Experimental results

composition & method & quadrupole splitting [mm/s] \\
\hline
FeOOH (β, doublet of 38.6% area, for Fe, 298 K) & experiment & 0.88 \\
CaLaBaCu2.97Fe0.03O7 (P4/mmm, doublet F/C, Fe at Cu(2) site, for Fe, 298 K) & experiment & 0.51 \\
KAuBr4 (liquid helium temperature, for Au) & experiment & 1.13 \\
FeFe(CN)6 (high-spin Fe3+ site, for Fe, 77 K) & experiment & 0.52 \\
SnICl (for Sn, 80 K) & experiment & 0.55 \\
SnCl3(PO2Cl2)(POCl3) (for Sn, 77 K) & experiment & 0.75 \\
SnTe3O8 (for Te, 80 K) & experiment & 7.34 \\
Ti0.85Fe0.15O2 (P42/mnm, powder, rutile, Fe3+ doublet, mechanically alloyed TiO2 + Fe2O3, for Fe, 298 K) & experiment & 0.69 \\
MgFe2O4 (Fd-3m, spinel, octahedral B site, magnetic sextet, for Fe, 78 K) & experiment & 0.06 \\
NaSn2F5 (for Sn) & experiment & 1.86 \\
Bi1.6Fe0.1Ti2O6.4 (Fd-3m, pyrochlore, Fe3+ doublet 2, A site, 30% fraction, for Fe, 298 K) & experiment & 1.098 \\
V2Te2O9 (for Te, 80 K) & experiment & 6.88 \\
FeTiO3 (R-3, ilmenite, ilmenite component in lunar rock, for Fe, 295 K) & experiment & 0.71 \\
Sr0.95Ca0.05Fe0.5Co0.5O2.67 (cubic perovskite, nucleogenic 57Fe on Co sites, doublet C' of three-doublet fit, for Fe, 298 K) & experiment & 1.49 \\
Bi0.8La0.2FeO3 (ceramic, sextet 2, magnetically ordered, for Fe, 298 K) & experiment & 0.1057 \\
Fe5Zn21 (F-43m, gamma-1, site C, nominal composition, for Fe) & experiment & 0.224 \\
Al3Mg1.9Fe0.2AlSi5O18 (cordierite, channel Fe2+, for Fe, 298 K) & experiment & 1.6 \\
BaFe12O19 (ceramic, 4f2 octahedral site, for Fe) & experiment & 0.099 \\
FeSn2 (for Fe, 300 K) & experiment & 0.01 \\
Cu2FeSnS4 (stannite, for Fe, 80 K) & experiment & 3.2 \\
Ba6Fe8S15 (for Fe, 300 K) & experiment & 0.68 \\
RbFeBr3 (for Fe, 296 K) & experiment & 1.27 \\
FeNb0.4W0.6O4 (Fe3+ doublet, for Fe, 77 K) & experiment & 0.49 \\
Te (for Te, 4.2 K) & experiment & 7.489 \\
FeSi (P213, epsilon, for Fe, 298 K) & experiment & 0.51 \\
Mg0.36Fe0.34Ca0.30SiO3 (augite, Fe2+ at M2 site, natural sample, for Fe, 77 K) & experiment & 2.03 \\
Mg0.2Zn0.8Fe2O4 (Fd-3m, spinel, octahedral B site, for Fe, 78 K) & experiment & 0.4 \\
YFeO3 (magnetically ordered state, for Fe, 293 K) & experiment & 0.04 \\
FeS2 (Pa-3, powder, pyrite, natural pyrite in sediment, for Fe, 293 K) & experiment & 0.6 \\
Fe(OH)3 (first of two doublets, for Fe, 300 K) & experiment & 0.51 \\
CoFeF5(H2O)7 (Fe3+ in FeF5(OH2) octahedra, for Fe, 76 K) & experiment & 0.612 \\
Dy3Fe27.4Cr1.6 (Fe site group 2 of 5, for Fe, 4.2 K) & experiment & 0.02 \\